Measured properties

[experimental] NaMnMgSnBe2(OH)(SiO4)3 (sverigeite): unit cell = a = 10.815 Å, b = 13.273 Å, c = 6.818 Å
[experimental] KAlSi2O6 (I41/a, tetragonal leucite, 298 K): unit cell = c = 13.65 Å